Measurements on FePTa4 (P4/mcc, Nb4CoSi type, for P-P) yield a bond length of 2.5 Å.